composition	piezoelectric coefficient e33 (experimental) [C/m²]
(Pb0.85Nd0.10)(Ti0.99Mn0.01)O3 (ceramic, poled, derived from measured d and compliances, 298 K)	8.82
CdS (P63mc, wurtzite, computed from measured d and elastic constants)	0.49
Pb(Zr0.52Ti0.48)O3 (ceramic, poled, derived from measured d and compliances, 298 K)	11
BaTiO3 (ceramic, poled, 298 K)	17.5